Measured properties

Experiments find that PbFCl (P4/nmm, at 589.3 nm, matlockite, along c) has a refractive index of 2.006.

Experiment gives Hg2Cl2 (I4/mmm, at 589 nm, calomel, along c) a refractive index of 2.656.

Experiments find that MnSiO3 (at 589 nm, rhodonite, natural mineral, may contain Ca, middle principal value) has a refractive index of 1.725.

Experiment gives Zn2PO4(OH) (P-1, at 589 nm, tarbuttite, greatest principal value) a refractive index of 1.713.